| composition | thermal conductivity [W/(m K)], experimental |
|---|---|
| Y2.85Yb0.15Al5O12 (Ia-3d, 5% Yb doping) | 6.8 |
| SiO2 (quartz, along c, 273 K) | 11.4 |
| Zn (pure, 293 K) | 112 |
| Sb (rhombohedral, 293 K) | 22 |
| Al2O3 (ceramic, density 3.8 g/cm3, 373 K) | 30 |
| Ta (298 K) | 54.57 |
| TiC0.96 (lattice part, 298 K) | 7.1 |
| KBi6.33S10 (polycrystal, defect cosalite type) | 1.3 |
| Fe (bcc, 298 K) | 75 |
| BN (ceramic, hexagonal, hot-pressed, parallel to pressing direction, 1273 K) | 12.1 |
| Mg (573 K) | 136 |
| Fe3O4 (film, 300 nm thick film, through-thickness, size-reduced) | 1.85 |
| Cu0.53Ni0.47 (298 K) | 23.4 |
| Cd (along c, 83 K) | 92 |
| Gd2Zr2O7 (ceramic, 673 K) | 1.78 |
| WC | 100 |
| TiO2 (rutile, along c, 50 K) | 66 |
| Al2O3 (298 K) | 39 |
| Cu0.935Ni0.065 (373 K) | 105 |
| LiYb0.25Y0.75F4 (along a, 298 K) | 2.68 |
| Ba8Ga16Ge30 (type-I clathrate, 298 K) | 2.1 |
| BeO (ceramic, 298 to 573 K) | 251 |
| Mo (1773 K) | 92 |
| U (293 K) | 24.23 |
| Np (orthorhombic, 300 K) | 6.3 |
| Ca0.9Dy0.1MnO3 (polycrystal, 1000 K) | 1.6 |
| Zr (373 K) | 21 |
| Na0.46Ca0.54Al1.54Si2.46O8 (labradorite, bulk average, natural mineral, from water-saturated powder) | 1.51 |
| Ag (purest grade, 373 K) | 415 |
| Fe (approximate, commercially pure iron, 293 K) | 75 |
| Ag3.4Mo9Se11 (Cmcm, total, 300 K) | 1.2 |
| SiO2 (amorphous) | 1.38 |